- AgGaS2: melting point (experimental) 1270 K
- Mo2C: melting point (experimental) 2839 K
- TlNO3: melting point (experimental) 480 K
- CaUO4: melting point (experimental) 2072 K
- AlN (P63mc, wurtzite): melting point (experimental) 3273 K
- Zn: melting point (experimental) 695 K
- CO (solid I): melting point (experimental) 68.09 K
- Bi: melting point (experimental) 544 K